Reported measurements

Researchers measured Ni (298 K) and found that its unit cell is a = 3.524 Å.
When Ca(VO)Si4O10(H2O)4 (cavansite) is measured, the unit cell is a = 9.79 Å, b = 13.64 Å, c = 9.63 Å.
When N2H6GeF6(H2O) is measured, the unit cell is a = 8.869 Å, b = 9.292 Å, c = 7.4 Å.
Researchers measured Sm6Co7Ga21 (Ho6Co7Ga21 type) and found that its unit cell is a = 16.838 Å, c = 4.208 Å.
Researchers measured Ge8Sb2Te11 (cubic, metastable) and found that its unit cell is a = 5.95 Å.
When Ba22Mn10Zn10Fe144O258 (P63/mmc, 70Hb) is measured, the unit cell is c = 168.6 Å.
Researchers measured IrSe2 (orthorhombic) and found that its unit cell is a = 20.94 Å, b = 5.93 Å, c = 3.74 Å.
When Pu (Im-3m, bcc) is measured, the unit cell is a = 3.64 Å.
Researchers measured Mn3O4 (I41/amd, tetragonal spinel) and found that its unit cell is c = 9.4 Å.
Researchers measured Ca2Al4Si8O24(H2O)13 (R-3m, chabazite, hexagonal axes) and found that its unit cell is a = 13.78 Å, c = 15.06 Å.
When NiS (R3m, powder, millerite, 298 K) is measured, the unit cell is a = 9.62 Å, c = 3.149 Å.
When FeSe (P63/mmc, NiAs type) is measured, the unit cell is a = 3.61 Å, c = 5.87 Å.
When Ta2C (β, hexagonal) is measured, the unit cell is c = 4.939 Å.
Researchers measured CuFe2S3 (cubanite) and found that its unit cell is a = 6.47 Å, b = 11.12 Å, c = 6.23 Å.
Researchers measured RbScBP2O8(OH) (triclinic) and found that its unit cell is a = 5.33 Å, b = 8.392 Å, c = 8.432 Å.
When Cs6C60 (body-centered cubic) is measured, the unit cell is a = 11.79 Å.